Values from experiment

| composition | unit cell, measured |
|---|---|
| PbTeO3 (cubic) | a = 8.79 Å |
| Cu6Fe2SnS8 (mawsonite, tetragonal) | c = 5.35 Å |
| TcOF4 (P63/m, trimeric form) | a = 9 Å, c = 7.92 Å |
| AlCuNd (P-62m, Fe2P type) | a = 7.17 Å, c = 4.12 Å |
| CeFe2.35Mn9.65 (I4/mmm, ThMn12 type) | a = 8.57 Å, c = 4.78 Å |
| SnTe (Fm-3m, NaCl type, Te-saturated, 300 K) | a = 6.3 Å |
| Sr(Mg0.5Os0.5)O3 (tetragonal perovskite) | a = 7.86 Å, c = 7.92 Å |
| Ca0.15Zr0.85O1.85 (Fm-3m, fluorite) | a = 5.13 Å |
| Na2Se (Fm-3m, antifluorite) | a = 6.82 Å |
| SiO2 (zeolite H-ZSM-5, monoclinic, a-unique setting, alpha 90.67 deg) | a = 20.11 Å, b = 19.88 Å, c = 13.37 Å |
| Cd (hcp) | a = 2.97 Å, c = 5.61 Å |
| Mn3.5Sn0.5N (perovskite) | a = 3.95 Å |